By experiment, one obtains for WC a Young's modulus of 686 GPa.

By experiment, one obtains for MgAl2O4 (Fd-3m, ceramic, spinel, Al2O3:MgO ratio 1.04) a Young's modulus of 269 GPa.

Measurements on Au (298 K) yield a Young's modulus of 82.7 GPa.

By experiment, one obtains for As2Se3 (amorphous, glass) a Young's modulus of 18.3 GPa.

Measurements on Cu (polycrystal, fcc) yield a Young's modulus of 118.6 GPa.

Measurements on PbTe (polycrystal, cubic, polycrystal average from single-crystal data, 293 K) yield a Young's modulus of 56 GPa.

Measurements on ZrC (cubic) yield a Young's modulus of 355 GPa.

By experiment, one obtains for Cu (polycrystal, rod, 291 K) a Young's modulus of 122.58 GPa.